Laboratory data

C (Fd-3m, diamond, undoped) by measurement -> band gap 5.45 eV
BiOBr (P4/nmm, matlockite, approximate value) by measurement -> band gap 2.7 eV
PbSb2S4 (zinkenite, orthorhombic, photoconductivity spectra, 300 K) by measurement -> band gap 1.13 eV
Cs3Bi2Br9 (undoped) by measurement -> band gap 2.54 eV
AlP (indirect, 300 K) by measurement -> band gap 2.43 eV
BiI3 (hexagonal, 298 K) by measurement -> band gap 1.73 eV
CdSnAs2 (I-42d, chalcopyrite) by measurement -> band gap 0.3 eV
C60 (film, transport gap from band onsets, corrected for instrumental broadening, UPS and IPES) by measurement -> band gap 2.5 eV
CdTe (F-43m, zincblende, direct, cryogenic temperature) by measurement -> band gap 1.61 eV
ZnS (bulk macrocrystals) by measurement -> band gap 3.7 eV
Ga0.24In0.76As0.58P0.42 (n-type layer lattice matched to InP) by measurement -> band gap 1.0 eV
Ba3.14Bi2.39Sn0.61S8 (orthorhombic) by measurement -> band gap 1.4 eV
TiO2 (Pbca, brookite, direct) by measurement -> band gap 3.2 eV
GaAs (direct, approximate) by measurement -> band gap 1.5 eV
AlN by measurement -> band gap 6.4 eV
GaSb (F-43m, zincblende, conduction minimum Γ1, 0 K) by measurement -> band gap 0.81 eV
Bi12SiO20 (298 K) by measurement -> band gap 3.25 eV
PtS (thermal gap) by measurement -> band gap 0.64 eV
AgFeSe2 (chalcopyrite) by measurement -> band gap 0.23 eV
SiC (8H, excitonic gap, 4 K) by measurement -> band gap 2.8 eV
YTiO3 (Mott insulating phase, approximate) by measurement -> band gap 1.0 eV
GaP (indirect, to X, 300 K) by measurement -> band gap 2.26 eV
Sn (gray, 300 K) by measurement -> band gap 0.0 eV
HfO2 (film, ALD film on Ge) by measurement -> band gap 5.6 eV
SiC (F-43m, 3C) by measurement -> band gap 2.37 eV
CdSnAs2 (I-42d, chalcopyrite, direct, undoped, 300 K) by measurement -> band gap 0.26 eV
CdS (F-43m, sphalerite, 298 K) by measurement -> band gap 2.42 eV
Al0.7In0.3N (film, sputtered and annealed, Tb-doped) by measurement -> band gap 4.1 eV
GaP (300 K) by measurement -> band gap 2.25 eV
Rb4Ta6O17 (Ni-loaded photocatalyst powder) by measurement -> band gap 4.1 eV
InP (extrapolated to 0 K from temperature-dependence fit, 0 K) by measurement -> band gap 1.42 eV
ZnSe (extrapolated to 0 K, Varshni fit, 0 K) by measurement -> band gap 2.83 eV